| Crystal | $E_g$ (eV) |
|---|---|
| B6Th | 0 |
| LaNi12B6 | 0 |